As measured, Nd5Fe2B6 (R-3m, for Fe, along c, 1.8 K) is found to have an ordered moment of 0.8 μB.
Fe0.722Mn0.034Al0.244 (disordered, disordered alloy, for Mn) was studied experimentally, and its ordered moment equals 2 μB.
As measured, La(Fe0.91Al0.09)13 (Fm-3c, NaZn13 type, FeI site (central atom), for Fe) is found to have an ordered moment of 1.1 μB.
As measured, MnBi (powder, form factor extrapolated to H = 0, for Mn, 293 K) is found to have an ordered moment of 3.8 μB.